Values from experiment

Task: give the experimental result for Ba(Ba0.5Os0.5)O3 (tetragonal).
Answer: unit cell a = 8.66 Å, c = 8.34 Å

Task: give the experimental result for SiP2O7 (BI (hexagonal)).
Answer: unit cell a = 8.18 Å, c = 11.85 Å

Task: give the experimental result for YbB4 (tetragonal).
Answer: unit cell a = 7.04 Å, c = 4 Å

Task: give the experimental result for YBa2Cu3O7.
Answer: unit cell a = 3.83 Å, b = 3.89 Å, c = 11.66 Å

Task: give the experimental result for V6Ga5 (P63/mmc, Ti6Sn5 type).
Answer: unit cell a = 8.46 Å, c = 5.16 Å

Task: give the experimental result for Na2Mo2O7 (orthorhombic).
Answer: unit cell a = 7.16 Å, b = 11.84 Å, c = 14.71 Å

Task: give the experimental result for SnMg2.
Answer: unit cell a = 6.78 Å

Task: give the experimental result for DyNi3.1Ga1.9 (HoNi2.6Ga2.4 type).
Answer: unit cell a = 8.67 Å, c = 4.13 Å

Q: What unit cell has been measured for Na2C2?
A: a = 6.76 Å, c = 12.69 Å.

Task: give the experimental result for BaCuY2O5 (orthorhombic).
Answer: unit cell a = 7.13 Å, b = 12.18 Å, c = 5.66 Å

Task: give the experimental result for Li4GeS4 (orthorhombic).
Answer: unit cell a = 14.07 Å, b = 7.75 Å, c = 6.15 Å

Q: What unit cell has been measured for GeO2 (P42/mnm, rutile)?
A: a = 4.4 Å, c = 2.87 Å.

Q: What unit cell has been measured for Cu0.1Zn0.9MgTiO4 (Fd-3m, powder, spinel)?
A: a = 8.44 Å.

Q: What unit cell has been measured for NaAlSi3O8 (low albite)?
A: a = 8.14 Å, b = 12.79 Å, c = 7.16 Å.

Q: What unit cell has been measured for Li (Im-3m, bcc, isotope Li-6, 293 K)?
A: a = 3.51 Å.

Q: What unit cell has been measured for Mg3Si4O10(OH)2 (talc, triclinic)?
A: a = 5.29 Å, b = 9.17 Å, c = 9.46 Å.